- YSF (P4/nmm, tetragonal PbFCl type): density (experimental) 4.79 g/cm³
- Tl2O: density (experimental) 10.45 g/cm³
- SmF3 (Pnma, YF3 type, after shock compression): density (experimental) 6.64 g/cm³
- CaB3O3(OH)5(H2O)4 (P21/m, inyoite): density (experimental) 1.87 g/cm³
- Fe3(PO4)2(H2O)8: density (experimental) 2.68 g/cm³
- Ca3N2 (hexagonal, 290 K): density (experimental) 2.63 g/cm³
- Ir (from specific gravity): density (experimental) 22.42 g/cm³
- NaK2Ca2TiSi7O19(OH) (tinaksite): density (experimental) 2.85 g/cm³
- NaBePO4 (beryllonite, given as specific gravity): density (experimental) 2.85 g/cm³
- NaNO3 (R-3c, soda niter, from X-ray cell): density (experimental) 2.261 g/cm³
- Mn2GeS4 (Pnma, olivine): density (experimental) 3.56 g/cm³
- ZrTe5 (Cmcm, 298 K): density (experimental) 6.079 g/cm³
- ReF6 (cubic, crystalline solid): density (experimental) 4.06 g/cm³
- RbNiF3 (P63/mmc, 6H, X-ray density): density (experimental) 4.742 g/cm³
- AgPbSb3S6 (andorite): density (experimental) 5.31 g/cm³
- Zn3N2 (cubic, Tl2O3 type): density (experimental) 6.22 g/cm³